Reported measurements

[experimental] NaBeSi3O7(OH) (Pnma, epididymite): density = 2.5 g/cm³
[experimental] CaHPO4(H2O)2 (monoclinic, 289.65 K): density = 2.3 g/cm³